Measured properties

K(UO2)(HSeO3)(SeO3) (P21/n setting) by measurement -> monoclinic angle β 97.556 °
La(OH)2Cl (1s monoclinic) by measurement -> monoclinic angle β 113.92 °
NaTaO3 (monoclinic perovskite) by measurement -> monoclinic angle β 90.267 °
Na4Zr2Si8O22 (vlasovite) by measurement -> monoclinic angle β 100.4 °
MoCl4 (α) by measurement -> monoclinic angle β 134 °
PuBr3(H2O)6 (monoclinic hexahydrate) by measurement -> monoclinic angle β 92.97 °
CrNH4HP3O10 (α) by measurement -> monoclinic angle β 120.3 °
Ca3Al2N4 (monoclinic, second polymorph) by measurement -> monoclinic angle β 92.1 °